In the laboratory, Ba2P2O7 (orthorhombic) shows a unit cell of a = 9.35 Å, b = 13.87 Å, c = 5.61 Å.
In the laboratory, CrO1.972F0.028 (P42/mnm, rutile) shows a unit cell of a = 4.423 Å, c = 2.918 Å.
In the laboratory, LaNiMg (TiFeSi type) shows a unit cell of a = 8.64 Å, b = 13.33 Å, c = 7.45 Å.
In the laboratory, Yb2PbS4 (orthorhombic, short axis b) shows a unit cell of a = 11.899 Å, b = 3.901 Å, c = 14.127 Å.
In the laboratory, Nd2Si2O7 (type A (tetragonal)) shows a unit cell of a = 6.74 Å, c = 24.524 Å.
According to lab measurements, Mg2(PO4)F (magniotriplite, I2/a setting) has a unit cell of a = 12.035 Å, b = 6.432 Å, c = 9.799 Å.
In the laboratory, Th0.37Na0.63B6 (cubic hexaboride) shows a unit cell of a = 4.142 Å.
In the laboratory, PrOF (R-3m, rhombohedral, hexagonal axes) shows a unit cell of a = 3.989 Å, c = 19.88 Å.
According to lab measurements, Yb1.86Ni21B6 (Fm-3m, 298 K) has a unit cell of a = 10.641 Å.
According to lab measurements, B39N (tetragonal, I-tetragonal boron type) has a unit cell of a = 8.8 Å, c = 5.09 Å.
In the laboratory, CaC2 (cubic, high-temperature phase, above 447 C) shows a unit cell of a = 5.92 Å.
In the laboratory, Cu26Nb2Ge6S32 (cubic, as-prepared) shows a unit cell of a = 10.638 Å.
According to lab measurements, HfB12 (cubic) has a unit cell of a = 7.377 Å.
According to lab measurements, Ce0.9Fe3.5Co0.5Sb12 (Im-3, skutterudite) has a unit cell of a = 9.126 Å.
According to lab measurements, Y6FeGe2S14 (hexagonal) has a unit cell of a = 9.761 Å.
According to lab measurements, Na2MnF5 (monoclinic, 298 K) has a unit cell of a = 7.719 Å, b = 5.236 Å, c = 10.862 Å.
In the laboratory, SnSe2 shows a unit cell of c = 6.125 Å.
In the laboratory, AlO(OH) (boehmite) shows a unit cell of a = 2.86 Å, b = 12.227 Å.
In the laboratory, MgTlP3O9 (orthorhombic, Pmcn setting) shows a unit cell of a = 7.185 Å, b = 12.05 Å, c = 9.331 Å.
According to lab measurements, K6Nb6Ge4O26 (P-62m, powder, hexagonal) has a unit cell of a = 9.19 Å, c = 8.12 Å.
According to lab measurements, SnO2 (tetragonal) has a unit cell of a = 4.738 Å, c = 3.187 Å.
In the laboratory, La1.85Sr0.15Cu0.95Ni0.05O4 (I4/mmm, tetragonal K2NiF4 type, 298 K) shows a unit cell of a = 3.776 Å, c = 13.208 Å.
In the laboratory, Ce0.99Co4Sb9.65Ge2.51 (Im-3, powder, filled skutterudite) shows a unit cell of a = 8.945 Å.
According to lab measurements, YbFeMgO4 (R-3m, (1,1)-type) has a unit cell of c = 25.11 Å.